Measured properties

- Al5Nb24Ti35V5Zr31 (bcc): superconducting temperature (measured) 5.5 K
- Nb3Ge (Pm-3n, film, A15, approximate, highest value, stabilized by trace O): superconducting temperature (measured) 23 K
- (V0.976Re0.024)3Ga (Pm-3n, Cr3Si type): superconducting temperature (measured) 11 K
- NbNi2Al (Heusler): superconducting temperature (measured) 2.1 K